Measured properties

GaP0.2As0.8 by measurement -> unit cell a = 5.61 Å
YTa0.9Nb0.1O4 (powder, M' (monoclinic), Eu-activated phosphor, Li2SO4 flux) by measurement -> unit cell a = 5.303 Å, c = 5.116 Å
LaTe (Fm-3m, rock-salt) by measurement -> unit cell a = 6.41 Å
Ni75.38Al23.41B1.21 (Pm-3m, powder, L1_2, annealed, 298 K) by measurement -> unit cell a = 3.581 Å
CsCrI3 (P63/mmc, α) by measurement -> unit cell a = 8.107 Å, c = 6.917 Å
BN (hexagonal, graphite type) by measurement -> unit cell a = 2.504 Å, c = 6.6 Å
CrCoNi by measurement -> unit cell a = 3.56 Å
ZnMo6S8 (Chevrel phase, rhombohedral, hexagonal axes) by measurement -> unit cell a = 9.524 Å, c = 10.294 Å
In2Se3 (trigonal, probably γ-In2S3 type, high-temperature modification) by measurement -> unit cell c = 9.56 Å
AmCl3(H2O)6 by measurement -> unit cell a = 9.702 Å, b = 6.567 Å, c = 8.009 Å
Ta0.9488W0.0512 (polycrystal, annealed powder-metallurgy wire, 298 K) by measurement -> unit cell a = 3.288 Å
Y3Fe5O12 (Ia-3d, garnet) by measurement -> unit cell a = 12.4 Å